Experiment gives Cs2LiFeF6 (R-3m, 12L elpasolite, Cs2NaCrF6 type, metastable high-pressure form) a unit cell of a = 6.187 Å, c = 29.67 Å.
Experiments find that K0.3Ta0.3W0.7O3 (P63/mcm, hexagonal tungsten bronze) has a unit cell of a = 7.333 Å, c = 7.685 Å.